Measured properties

Ti (approximate, 298 K) | measured | resistivity 40 μΩ cm
Pt (annealed at 1000 C, 373 K) | measured | resistivity 13.8 μΩ cm
Ag (given as conductivity) | measured | resistivity 1.62 μΩ cm
Ta (900 K) | measured | resistivity 42 μΩ cm